According to lab measurements, Cu (oxygen-free grade, 298 K) has a Poisson's ratio of 0.343. According to lab measurements, La (polycrystal, 298 K) has a Poisson's ratio of 0.29. According to lab measurements, AgCl (face centered cubic) has a Poisson's ratio of 0.4. In the laboratory, Os (P63/mmc, A3 (hcp)) shows a Poisson's ratio of 0.253. According to lab measurements, KH2PO4 (I-42d) has a Poisson's ratio of 0.23. In the laboratory, W (polycrystal, wrought, value given for metal and its alloys, 298 K) shows a Poisson's ratio of 0.27. According to lab measurements, In (293 K) has a Poisson's ratio of 0.4498. In the laboratory, HfC (cubic) shows a Poisson's ratio of 0.166. According to lab measurements, RbCl (Fm-3m, rock salt, Hill average of single-crystal elastic constants, 298 K) has a Poisson's ratio of 0.295. According to lab measurements, Pt0.826Rh0.174 (10 wt% Rh, 298 K) has a Poisson's ratio of 0.365. According to lab measurements, SiC (sample density 3100 kg/m3, 293 K) has a Poisson's ratio of 0.14. According to lab measurements, Tm2O3 (293 K) has a Poisson's ratio of 0.292. In the laboratory, Al (typical value) shows a Poisson's ratio of 0.33. In the laboratory, HfC shows a Poisson's ratio of 0.14. In the laboratory, C (amorphous, film) shows a Poisson's ratio of 0.104. According to lab measurements, BaSO4 (barite) has a Poisson's ratio of 0.33.